composition, source, density [g/cm³]
"Na2MnCl4 (Pbam, Sr2PbO4 type)", lab-measured, 2.54
Ni (commercial purity), lab-measured, 8.89
"TiC (Fm-3m, NaCl type)", lab-measured, 4.9
"CsPbBi3Se6 (β, hexagonal, calculated from lattice parameters, 173 K)", lab-measured, 6.169
"ZrSiO4 (zircon, given as specific gravity)", lab-measured, 4.68
"SiC (ceramic, sintered, mixed 4H/6H, powder with 0.38 wt% O)", lab-measured, 3.18
NbC (cubic close-packed), lab-measured, 7.82
Se (432.7 K), lab-measured, 4.7152
"S (Pnnm, S12 (orthorhombic))", lab-measured, 2.036
"Mg1.56Fe0.44SiO4 (Pnma, olivine)", lab-measured, 3.51
Ca(NH2)2, lab-measured, 1.74
"Mg3(PO4)2(H2O)8 (bobierite, 288 K)", lab-measured, 2.195